- CaCO3 (R-3c, calcite, Hill average from measured single-crystal stiffnesses, 298 K): shear modulus (measured) 32 GPa
- Si (shear between [110] and [-110], along [110], 296 K): shear modulus (measured) 51 GPa
- Na: shear modulus (measured) 2.5 GPa
- Be3Al2Si6O18 (beryl, torsion about c, along c): shear modulus (measured) 65 GPa
- GeO2 (P42/mnm, tetragonal): shear modulus (measured) 150 GPa
- AgBr (Fm-3m, rocksalt): shear modulus (measured) 9 GPa
- Cu: shear modulus (measured) 48 GPa
- Mg2GeO4 (Pnma, olivine, isotropic average, 298 K): shear modulus (measured) 72 GPa
- Mo (quasi-isotropic, 298 K): shear modulus (measured) 124 GPa
- Pd (Fm-3m, fcc): shear modulus (measured) 51 GPa
- ZnS (polycrystal, β): shear modulus (measured) 32 GPa
- Si (approximate): shear modulus (measured) 65 GPa